Reported measurements

As measured, EuF3 (for Eu, 300 K) is found to have an effective paramagnetic moment of 3.4 μB.